Reported measurements

compound, source, activation energy of diffusion [kJ/mol]
"Si (interstitial O, anelastic relaxation peak, for O, 1303 K)", experimental, 246
"Th (for C, 1273 to 1473 K)", experimental, 159
"Ti (for C, 873 to 1073 K)", experimental, 128
"Cr0.1Fe0.9 (interdiffusion, for Cr-Fe, 1039 to 1124 K)", experimental, 279
Ni (for H), experimental, 37
"NaAlSi3O8 (albite, for O, 713 to 1078 K)", experimental, 155
"Ti (α, chemical diffusion, solid solution range, for Mo, 873 to 1073 K)", experimental, 119
"CrFeCoNi (fcc, tracer diffusion, for Cr)", experimental, 323
"Fe (Fm-3m, γ (fcc), 0.1 at% C, for C)", experimental, 153
"Fe0.99Sn0.01 (α, chemical interdiffusion, for Sn, 1073 to 1373 K)", experimental, 228
"Li (Im-3m, bcc, for Li, 343 to 443 K)", experimental, 56
"Tl (hcp, self-diffusion, for Tl, along c)", experimental, 96